- CrAlGe (Fddd, polycrystal, TiSi2 type, spontaneous moment, 5 K): saturation moment per atom (experimental) 0.14 μB